Values from experiment

| formula | linear thermal expansion coefficient [10⁻⁶/K], measured |
|---|---|
| W (Im-3m, bcc, 300 K) | 4.3 |
| (ZrO2)0.945(Sc2O3)0.05(CeO2)0.005 (ceramic, approximate value, >98% dense, 293 to 1273 K) | 11 |
| ThO2 (273 to 1300 K) | 9.4 |
| Fe (Im-3m, ferrite, ferrite constituent of cast iron, 273 to 373 K) | 12 |